Values from experiment

In the laboratory, Ge (Fd-3m, diamond, low doping, about 1e15 cm-3, 298 K) shows an electron mobility of 3900 cm²/(V s).

According to lab measurements, GaN (n-type, donor density 1e16 cm-3) has an electron mobility of 900 cm²/(V s).

According to lab measurements, Ga2O3 (C2/m, 1e+18 carriers per cm³, β, Sn-doped, floating-zone-grown, Hall, 298 K) has an electron mobility of 80 cm²/(V s).

According to lab measurements, Cd0.85Mn0.15Te (film, In-doped, photoassisted MBE epilayer, x and value approximate, Hall, 298 K) has an electron mobility of 350 cm²/(V s).

In the laboratory, TiS2 (P-3m1, 1T, n-type, same carrier concentration as the textured polycrystal, in the basal plane, Hall, 295 K) shows an electron mobility of 7.7 cm²/(V s).

In the laboratory, SiC (R3m, 1.2e+18 carriers per cm³, 15R, n-type, nitrogen doped, compensated, Hall, 298 K) shows an electron mobility of 110 cm²/(V s).

According to lab measurements, ScN (Fm-3m, film, 1e+20 carriers per cm³, rock-salt, n-type, approximate, single-crystalline layer, Hall, 300 K) has an electron mobility of 150 cm²/(V s).

In the laboratory, SnO2 (film, 2.7e+20 carriers per cm³, commercial transparent conducting film on glass, heavily doped) shows an electron mobility of 29.8 cm²/(V s).

According to lab measurements, SiO2 (amorphous, film, approximate, low field) has an electron mobility of 30 cm²/(V s).

In the laboratory, Ga2O3 (film, 1.6e+20 carriers per cm³, β, Si-doped, homoepitaxial PLD film on (010) substrate, Hall) shows an electron mobility of 32.9 cm²/(V s).

According to lab measurements, Ga0.47In0.53As (film, 2e+15 carriers per cm³, undoped n-type, LPE layer, 300 K) has an electron mobility of 13800 cm²/(V s).

In the laboratory, SiC (P63mc, 6H, along c, 298 K) shows an electron mobility of 85 cm²/(V s).

According to lab measurements, TlInS2 has an electron mobility of 68 cm²/(V s).

In the laboratory, InSb (3.9e+15 carriers per cm³, n-type, along [110], Hall, 77 K) shows an electron mobility of 206000 cm²/(V s).

In the laboratory, GaAs (1e+18 carriers per cm³, n-type, approximate, 298 K) shows an electron mobility of 2000 cm²/(V s).

According to lab measurements, Ga0.69In0.31As (polycrystal, 1.6e+07 carriers per cm³, Fe-doped, high resistivity, Hall, 300 K) has an electron mobility of 2395 cm²/(V s).

In the laboratory, Cu (Hall mobility, conductivity times Hall constant, Hall) shows an electron mobility of 35 cm²/(V s).

According to lab measurements, GaAs (F-43m, zincblende, intrinsic material, 300 K) has an electron mobility of 8500 cm²/(V s).

According to lab measurements, Si (doping 1e16 cm-3, 300 K) has an electron mobility of 1200 cm²/(V s).

According to lab measurements, ZnS (P63mc, wurtzite, in the basal plane, drift) has an electron mobility of 280 cm²/(V s).

According to lab measurements, InP (1e+19 carriers per cm³, n-type, S-doped, 300 K) has an electron mobility of 1150 cm²/(V s).

According to lab measurements, InAs (300 K) has an electron mobility of 25000 cm²/(V s).

In the laboratory, CdS (hexagonal, 300 K) shows an electron mobility of 350 cm²/(V s).

According to lab measurements, GaN (film, 4e+16 carriers per cm³, 298 K) has an electron mobility of 1265 cm²/(V s).

In the laboratory, SiC (P63mc, 4H, lightly doped n-type epitaxial layer, in the basal plane, 298 K) shows an electron mobility of 1000 cm²/(V s).

In the laboratory, Mg (Hall) shows an electron mobility of 17 cm²/(V s).

In the laboratory, Al0.25In0.75N (film, 8e+19 carriers per cm³, RF reactive magnetron sputtered near 300 °C) shows an electron mobility of 2 cm²/(V s).

In the laboratory, SiC (6H, along a) shows an electron mobility of 370 cm²/(V s).

According to lab measurements, Ag2Te (film, highest value reached among evaporated films 400-6600 A thick, Hall) has an electron mobility of 3500 cm²/(V s).

According to lab measurements, Li (Hall, 298 K) has an electron mobility of 17.8 cm²/(V s).

According to lab measurements, CdS (film, 1e+14 carriers per cm³, chemically deposited, under illumination, approximate) has an electron mobility of 5 cm²/(V s).

According to lab measurements, GaP (film, 1.4e+18 carriers per cm³, n-type, as-grown (111) epitaxial film on sapphire, 6 um thick, below bulk value) has an electron mobility of 70 cm²/(V s).